Experimental results

As measured, Ce (heat of vaporization at 0 K, 0 K) is found to have a cohesive energy of 101.1 kcal/mol. Be (sublimation enthalpy to monatomic gas at 298 K, 298 K) was studied experimentally, and its cohesive energy equals 77.9 kcal/mol. Co (heat of sublimation to atoms at 25 C, 298 K) was studied experimentally, and its cohesive energy equals 101.6 kcal/mol. Be (heat of sublimation to monatomic gas) was studied experimentally, and its cohesive energy equals 75 kcal/mol. As measured, W (enthalpy of atomisation at 0 K, 0 K) is found to have a cohesive energy of 202.7 kcal/mol. Hf (heat of atomization at 25 C, 298 K) was studied experimentally, and its cohesive energy equals 148 kcal/mol. Tl (enthalpy of atomisation at 298 K, 298.15 K) was studied experimentally, and its cohesive energy equals 43.25 kcal/mol. As measured, Nb (sublimation enthalpy at 298 K, 298 K) is found to have a cohesive energy of 173 kcal/mol.